Reported measurements

Al2S3 (wurtzite type) by measurement -> band gap 4.1 eV